Measured properties

Task: give the experimental result for Mg2Si (HV0.3 load).
Answer: Vickers hardness 460 kgf/mm²

Task: give the experimental result for SiC (ceramic, engineering ceramic, density 3100 kg/m3, 298 K).
Answer: Vickers hardness 2800 kgf/mm²

Q: What Vickers hardness has been measured for FeB (film, wear-resistant coating)?
A: 1650 kgf/mm².

Task: give the experimental result for Cu (film, electrodeposited on Cu, DC 75 mA/cm2).
Answer: Vickers hardness 138.2 kgf/mm²

Task: give the experimental result for Pt (Fm-3m, fcc, annealed).
Answer: Vickers hardness 39 kgf/mm²

Q: What Vickers hardness has been measured for Rh (fcc, 293 K)?
A: 130 kgf/mm².

Task: give the experimental result for Nb.
Answer: Vickers hardness 80 kgf/mm²

Q: What Vickers hardness has been measured for TiO (load 0.05 kgf)?
A: 1900 kgf/mm².